Values from experiment

By experiment, one obtains for ZrI4 (γ, shortest (terminal) of three M-X distances in the MX6 octahedron, for Zr-I) a bond length of 2.7 Å. Measurements on Cs2Mo6Cl8Br6 (bridging Cl, for Mo-Cl) yield a bond length of 2.5 Å. Measurements on SbCl3 (Pnma, for Sb-Cl) yield a bond length of 2.4 Å. Measurements on Li6MoN4 (P42/nmc, fluorite-derived, Li(2) site, mean over 4 neighbours, for Li-N) yield a bond length of 2.1 Å. By experiment, one obtains for MgFe2O4 (Fd-3m, spinel, tetrahedral site, 10% Mg on site, for Fe-O) a bond length of 1.9 Å. By experiment, one obtains for ZrF4 (for Zr-F) a bond length of 2.1 Å. By experiment, one obtains for CdGeO3 (garnet-like high-pressure phase, average, eight-coordinated Cd(II) site, for Cd-O) a bond length of 2.4 Å. Measurements on BaHCr2PO10(H2O) (Cr(1), non-bridging O, for Cr-O) yield a bond length of 1.6 Å. Measurements on Am (P63/mmc, α, 4H, for Am-Am, 293 K) yield a bond length of 3.5 Å. Measurements on Zn0.84In0.24Cr1.78Se4 (Fd-3m, spinel, tetrahedral site, mixed Zn/In, for Zn-Se) yield a bond length of 2.4 Å. Measurements on YBa2Cu3O6.76 (polycrystal, in-plane Cu(2)-O(2) distance, for Cu-O) yield a bond length of 1.9 Å. By experiment, one obtains for Hg2Br2 (for Hg-Br) a bond length of 2.7 Å. By experiment, one obtains for CoSO4(H2O)6 (C2/c, average, to water oxygen, for Co-O) a bond length of 2.1 Å. Measurements on ZrCl2 (CdX2 type (layered), for Zr-Cl) yield a bond length of 2.6 Å. Measurements on Be4TeO7 (F-43m, powder, cubic, longer of two Be-O distances, for Be-O) yield a bond length of 1.6 Å. Measurements on C (graphite, hexagonal, for C-C, in the basal plane) yield a bond length of 1.4 Å.